By experiment, one obtains for Pt (annealed at 1000 C, 1473 K) a resistivity of 49 μΩ cm.